According to lab measurements, Mg(BH4)2 (β) has a unit cell of a = 37.049 Å, b = 18.493 Å, c = 10.859 Å. In the laboratory, UAl0.75Fe1.25 (P63/mmc, MgZn2 type (C14)) shows a unit cell of a = 5.155 Å. According to lab measurements, Zn0.9Li0.1O (film, c-axis oriented, 400 nm thick, pulsed laser deposited, 298 K) has a unit cell of a = 3.244 Å, c = 5.199 Å. In the laboratory, VC0.875 (Fm-3m, B1, disordered, just at order-disorder transition, 1413 K) shows a unit cell of a = 4.2 Å. In the laboratory, Rh0.756Cr0.244 (ε hcp, quenched from 900 C) shows a unit cell of a = 2.691 Å, c = 4.309 Å. According to lab measurements, NaH (rock salt) has a unit cell of a = 4.89 Å. In the laboratory, PdTe2 (P-3m1, CdI2 type) shows a unit cell of a = 4.036 Å, c = 5.128 Å. According to lab measurements, Th2Ag(PO4)3 has a unit cell of a = 17.385 Å, b = 6.815 Å, c = 8.148 Å. In the laboratory, LiGd0.5Sm0.5(WO4)2 (I41/a, powder, scheelite, 298 K) shows a unit cell of a = 5.21 Å, c = 11.286 Å. According to lab measurements, Tl(TlCl4) (I41/a, tetragonal) has a unit cell of a = 6.964 Å, c = 15.528 Å. According to lab measurements, Ir4Ge5 (tetragonal) has a unit cell of a = 5.615 Å, c = 18.308 Å. In the laboratory, Mn3AsO4(OH)4 (flinkite) shows a unit cell of a = 9.55 Å, b = 13.11 Å, c = 5.35 Å. According to lab measurements, KLaSiS4 (monoclinic) has a unit cell of b = 6.572 Å. According to lab measurements, Sc2O3 (body-centred cubic) has a unit cell of a = 9.81 Å. According to lab measurements, BaZn(SeO3)2 (monoclinic) has a unit cell of a = 5.537 Å, b = 16.429 Å, c = 7.168 Å. According to lab measurements, Ga2Te3 (F-43m, zincblende) has a unit cell of a = 5.898 Å. According to lab measurements, TiU2 has a unit cell of a = 4.838 Å, c = 2.853 Å. According to lab measurements, RbSmGeSe4 (orthorhombic) has a unit cell of a = 6.735 Å, b = 7.019 Å, c = 17.723 Å. According to lab measurements, CdTiO3 has a unit cell of a = 5.348 Å, b = 7.615 Å, c = 5.417 Å. In the laboratory, LaVO3 shows a unit cell of a = 5.546 Å, b = 5.546 Å, c = 7.827 Å. In the laboratory, K2Na(AlSiO4)3 (P63, trikalsilite) shows a unit cell of a = 15.339 Å, c = 8.501 Å. In the laboratory, MnSO4(H2O)4 (monoclinic) shows a unit cell of b = 13.8 Å. In the laboratory, BPO4 (H0_7) shows a unit cell of a = 4.341 Å, c = 6.653 Å. In the laboratory, FeSe2 (marcasite, 298 K) shows a unit cell of b = 5.782 Å. According to lab measurements, NbSe2 (P63/mmc, 2H) has a unit cell of a = 3.449 Å, c = 12.54 Å. According to lab measurements, LiTaO3 (trigonal) has a unit cell of a = 5.154 Å, c = 13.783 Å. In the laboratory, CeCo12B6 (R-3m, SrNi12B6 type, 298 K) shows a unit cell of c = 7.433 Å. According to lab measurements, YbOs2 (P63/mmc, MgZn2 type (C14)) has a unit cell of a = 5.268 Å, c = 8.69 Å. In the laboratory, Ni6BSi2 (P-62m, Fe2P type) shows a unit cell of a = 6.105 Å, c = 2.895 Å. In the laboratory, LaHo3S6 (monoclinic) shows a unit cell of a = 11 Å, b = 11.3 Å, c = 4 Å. In the laboratory, Nb2O5 (H, I-monoclinic) shows a unit cell of a = 19.63 Å, b = 3.835 Å. In the laboratory, NiTaV (P63/mmc, MgZn2 type (C14)) shows a unit cell of a = 4.848 Å, c = 7.909 Å.